Reported measurements

UN (cubic) by measurement -> melting point 2904 °C
KF by measurement -> melting point 865 °C
SnAs2TeS3 (incongruent) by measurement -> melting point 335 °C
Lu2SiO5 (C2/c, monoclinic C2/c) by measurement -> melting point 2100 °C
ZnTe (zincblende) by measurement -> melting point 1300 °C
CrB (CrB type) by measurement -> melting point 2000 °C
Cr2O3 by measurement -> melting point 2280 °C
ZrC (cubic face-centered) by measurement -> melting point 3420 °C
Na2B4O7(H2O)10 (monoclinic) by measurement -> melting point 75 °C
(PNCl2)6 by measurement -> melting point 90 °C
Na2CO3(H2O)10 (incongruent, melts in its own water of crystallisation) by measurement -> melting point 32 °C
Cs3Bi2Br9 (congruent) by measurement -> melting point 640 °C
Ca3Si2O7 (incongruent) by measurement -> melting point 1475 °C
GaS (approximate) by measurement -> melting point 965 °C
TiC (fcc) by measurement -> melting point 3100 °C
Al2O3 (corundum (α)) by measurement -> melting point 2050 °C
SbI3 (trigonal) by measurement -> melting point 170.5 °C
WC by measurement -> melting point 2870 °C
Si4H10 by measurement -> melting point -84.3 °C
Rb2TiCl4 by measurement -> melting point 732 °C
In3Te3I (incongruent) by measurement -> melting point 394 °C
ZrC (Fm-3m, B1) by measurement -> melting point 3535 °C
PuC2 by measurement -> melting point 2252 °C
RbPb3.5Bi11.4Se20 by measurement -> melting point 667 °C
InSb (F-43m, zincblende) by measurement -> melting point 533 °C
K4SiO4 by measurement -> melting point 912 °C
Be (approximate) by measurement -> melting point 1284 °C
CSSe by measurement -> melting point -85.2 °C
NaAlSi3O8 (albite) by measurement -> melting point 1118 °C
C2N2 (triple point) by measurement -> melting point -27.83 °C
KBO2 (R-3c, trigonal) by measurement -> melting point 950 °C
Sb2Se3 by measurement -> melting point 617 °C